Reported measurements

When Sb (enthalpy of atomisation of the solid metal) is measured, the cohesive energy is 259 kJ/mol.

When P (white, standard enthalpy of atomization, 298 K) is measured, the cohesive energy is 316 kJ/mol.

When Mg (enthalpy of atomisation at 25 C, 298 K) is measured, the cohesive energy is 146 kJ/mol.

Researchers measured Sc (standard enthalpy of atomization at 298 K, 298 K) and found that its cohesive energy is 378 kJ/mol.

When Cu (standard enthalpy of atomization) is measured, the cohesive energy is 337 kJ/mol.

When Ra (sublimation enthalpy to monatomic gas at 298 K, 298 K) is measured, the cohesive energy is 159 kJ/mol.

Researchers measured Zn (standard sublimation enthalpy, 298 K) and found that its cohesive energy is 130 kJ/mol.

Researchers measured Sr (0 K) and found that its cohesive energy is 164 kJ/mol.

Researchers measured Cd (enthalpy of atomization at 298 K, from standard state, 298 K) and found that its cohesive energy is 112 kJ/mol.

When Au (standard sublimation enthalpy) is measured, the cohesive energy is 385 kJ/mol.

Researchers measured Tl (atomisation enthalpy at 298 K, 298 K) and found that its cohesive energy is 182 kJ/mol.

When In (heat of atomization at 25 C, 298 K) is measured, the cohesive energy is 243 kJ/mol.

Researchers measured Mg (enthalpy of atomisation at 298.15 K, 298.15 K) and found that its cohesive energy is 148 kJ/mol.

When Te (standard enthalpy of atomization at 298 K, 298 K) is measured, the cohesive energy is 197 kJ/mol.

Researchers measured Ga and found that its cohesive energy is 274 kJ/mol.

When Se (0 K) is measured, the cohesive energy is 217 kJ/mol.

When Ir (enthalpy of atomisation, 298 K) is measured, the cohesive energy is 690 kJ/mol.

When MgO (sum over several changes of state) is measured, the cohesive energy is 1010 kJ/mol.

Researchers measured As (atomisation enthalpy at 25 C, 298 K) and found that its cohesive energy is 302 kJ/mol.

When Ca (sublimation enthalpy to gas) is measured, the cohesive energy is 192 kJ/mol.

Researchers measured Tl (standard atomization enthalpy) and found that its cohesive energy is 186 kJ/mol.

Researchers measured Ti (enthalpy of atomization at room temperature, 298 K) and found that its cohesive energy is 471 kJ/mol.

When Mg (atomisation enthalpy at 298 K, 298 K) is measured, the cohesive energy is 146 kJ/mol.

Researchers measured S (standard atomisation enthalpy at 298 K, 298 K) and found that its cohesive energy is 277 kJ/mol.

Researchers measured Pu (0 K) and found that its cohesive energy is 347 kJ/mol.

Researchers measured Mg (sublimation enthalpy) and found that its cohesive energy is 144 kJ/mol.

Researchers measured Ne (solid, sublimation enthalpy) and found that its cohesive energy is 2.1 kJ/mol.

When Ni (sublimation enthalpy) is measured, the cohesive energy is 423 kJ/mol.

Researchers measured Mo (0 K) and found that its cohesive energy is 657 kJ/mol.

When Li (enthalpy of atomization at 25 C, 298 K) is measured, the cohesive energy is 159 kJ/mol.

When Sb (0 K) is measured, the cohesive energy is 262 kJ/mol.

When Fe is measured, the cohesive energy is 400 kJ/mol.